When CdO (film, 3 M% Ag-doped, SILAR-grown) is measured, the optical gap is 2.18 eV.
Researchers measured CuCrO2 (film, delafossite, Mg-doped, atomic layer deposited) and found that its optical gap is 3.0 eV.
When Ta2O5 is measured, the optical gap is 4.4 eV.
When As2S3 (amorphous, Tauc plot, 295 K) is measured, the optical gap is 2.41 eV.